compound, source, activation energy of diffusion [eV]
"Pt (for Ag, 1473 to 1873 K)", measured, 2.7
InP (for Au), measured, 0.72
"Cu (dilute impurity, for Zn)", measured, 2
Mo (for Co), measured, 4.6
"Ge (for Fe, 1023 to 1173 K)", measured, 1.1
"Si (Fd-3m, diamond, for Si)", measured, 4.8
"SiO2 (amorphous, film, arsenosilicate source, for As)", measured, 4.9
"PbTe (tracer, Te-rich crystals, for Pb, 823 to 973 K)", measured, 2.6